Values from experiment

[experimental] GaN (F-43m, zincblende, LO, 300 K): highest zone-centre phonon = 730 cm⁻¹
[experimental] ZnO (P63mc, wurtzite, E1 LO, 298 K): highest zone-centre phonon = 586 cm⁻¹
[experimental] KNiF3 (Pm-3m, cubic perovskite, highest of three infrared-active f1u modes): highest zone-centre phonon = 458 cm⁻¹
[experimental] Cs2HfF6 (P-3m1, A1g mode; LO frequencies not listed): highest zone-centre phonon = 572 cm⁻¹
[experimental] K2TiF6 (P-3m1, A1g mode; LO frequencies not listed): highest zone-centre phonon = 618 cm⁻¹
[experimental] GdPtBi (F-43m, half-Heusler, approximate, infrared-active transverse mode, 10-300 K): highest zone-centre phonon = 140 cm⁻¹
[experimental] BaTiO3 (tetragonal perovskite, LO, A1 mode): highest zone-centre phonon = 729 cm⁻¹
[experimental] KMgF3 (Pm-3m, cubic perovskite, LO, F1u mode): highest zone-centre phonon = 551 cm⁻¹